Experimental results

As measured, SrTiO3 (ceramic, Weibull-statistic breakdown strength, approximate, 298 K) is found to have a breakdown field of 300 kV/cm. Al2O3 (R-3c, ceramic, corundum, 60 Hz AC rms, 0.02 cm thick, 99.9% pure, 1-6 um grains) was studied experimentally, and its breakdown field equals 314.9 kV/cm. As measured, (K0.48Na0.52)0.88Bi0.04NbO3 (ceramic) is found to have a breakdown field of 189 kV/cm. As measured, Pb0.98La0.02(Hf0.45Sn0.55)0.995O3 (ceramic) is found to have a breakdown field of 380 kV/cm. Pb(Zr0.52Ti0.48)0.98Fe0.02O2.99 (film, perovskite, sol-gel film 0.46 um thick, Fe acceptor-doped, some embedded porosity) was studied experimentally, and its breakdown field equals 400 kV/cm. As measured, PbZrO3 (film) is found to have a breakdown field of 764 kV/cm. As measured, (Bi0.2Na0.2K0.2La0.2Sr0.2)TiO3 (ceramic, grain size 45 nm) is found to have a breakdown field of 180 kV/cm. As measured, Ta2O5 (film, reactively sputtered) is found to have a breakdown field of 4000 kV/cm. As measured, (Pb0.87Ba0.1La0.02)(Zr0.68Sn0.24Ti0.08)O3 (ceramic, hot-pressed) is found to have a breakdown field of 180 kV/cm. As measured, AgNbO3 (film) is found to have a breakdown field of 624 kV/cm. (Ba0.7Sr0.3)0.995Nd0.005Ti0.995Mn0.005O3 (ceramic, tetragonal perovskite, at 10 Hz, 298 K) was studied experimentally, and its breakdown field equals 90.5 kV/cm. Pb(Mg0.3Nb0.6Ti0.1)O3 (film, 375 nm thick) was studied experimentally, and its breakdown field equals 1700 kV/cm.